Laboratory data

In the laboratory, Ca3Si2O7 shows a melting point of 1460 °C.
In the laboratory, Sn(NO3)2(H2O)20 shows a melting point of -20 °C.
In the laboratory, Ni3S2 (cubic) shows a melting point of 790 °C.
In the laboratory, TiClBr3 shows a melting point of 13.4 °C.
According to lab measurements, Sb2S3 has a melting point of 548 °C.
According to lab measurements, Th3Ge2 (approximate) has a melting point of 1800 °C.
In the laboratory, FeS (P63/mmc, NiAs type) shows a melting point of 1193 °C.
In the laboratory, UB2C (congruent) shows a melting point of 2282 °C.
In the laboratory, Cu(NO3)2(H2O)6 shows a melting point of 24.4 °C.
According to lab measurements, P2S2I4 has a melting point of 94 °C.
In the laboratory, KEu(SO4)2 (α, incongruent) shows a melting point of 860 °C.
In the laboratory, H2SiF2 shows a melting point of -122 °C.